What is the bandgap of gadolinium titanate (Gd₂Ti₂O₇)? It is approximately 3.5 eV.

TiNi₂Al is metallic, so its bandgap is 0 eV.

Pentatitanium trisilicide (Ti₅Si₃) has no bandgap: it is a metal.

For Ti₃Sb, the bandgap is zero.